Laboratory data

By experiment, one obtains for La0.667Ca0.333MnO3 (film, pseudocubic, 400 A epitaxial layer on SrTiO3 (001), under DyBa2Cu3O7, 298 K) a unit cell of c = 3.84 Å.
By experiment, one obtains for YbBa2Cu3O7.02 (orthorhombic, 10 K) a unit cell of a = 3.8 Å, b = 3.872 Å, c = 11.607 Å.